CaBr2(H2O)6 | lab-measured | melting point 38 °C
Rb3Mn2Cl7 | lab-measured | melting point 475 °C